Experimental results

As measured, GaP (300 K) is found to have a zone-centre LO phonon of 50.1 meV. As measured, GaAs (from phonon-assisted free exciton cut-off, 1.8 K) is found to have a zone-centre LO phonon of 36.4 meV. GaN was studied experimentally, and its zone-centre LO phonon equals 90.6 meV. As measured, HgTe (F-43m, zincblende, 4 K) is found to have a zone-centre LO phonon of 17.1 meV. MgO was studied experimentally, and its zone-centre LO phonon equals 92.2 meV. As measured, PbTe (Fm-3m, rock salt, 298 K) is found to have a zone-centre LO phonon of 14 meV. As measured, InSb (n-type, 120 K) is found to have a zone-centre LO phonon of 25 meV. As measured, Ga0.47Al0.53As (GaAs-like mode, 300 K) is found to have a zone-centre LO phonon of 33.48 meV. GaAs (heavily doped p-n junction, 4.2 K) was studied experimentally, and its zone-centre LO phonon equals 34.9 meV. As measured, GaAs is found to have a zone-centre LO phonon of 36.7 meV. Zn0.12Cd0.10Hg0.78Te (HgTe-like mode) was studied experimentally, and its zone-centre LO phonon equals 17 meV. As measured, ZnS (zincblende, 4 K) is found to have a zone-centre LO phonon of 43.2 meV. As measured, GaN (P63mc, wurtzite) is found to have a zone-centre LO phonon of 92 meV. As measured, Si (n-type, doped) is found to have a zone-centre LO phonon of 64 meV. ZnSe0.96S0.04 (spacing of bound-exciton LO replicas, 4.2 K) was studied experimentally, and its zone-centre LO phonon equals 31.5 meV.